Measured properties

Researchers measured Na3CrF6 (α) and found that its melting point is 1140 °C.